{"formula": "Ce (Im-3m, δ (bcc), high-temperature phase, stable above 730 C)", "source": "measured", "unit cell": "a = 4.12 Å"}
{"formula": "Nb0.2Ti0.8 (polycrystal, bcc, cold-worked wire)", "source": "measured", "unit cell": "a = 3.29 Å"}
{"formula": "KH2PO4 (orthorhombic, phase below -151.19 C)", "source": "measured", "unit cell": "a = 10.52 Å, b = 10.44 Å, c = 6.9 Å"}
{"formula": "Al13Co4 (Al13Os4 type)", "source": "measured", "unit cell": "a = 17.04 Å, b = 4.09 Å, c = 7.58 Å"}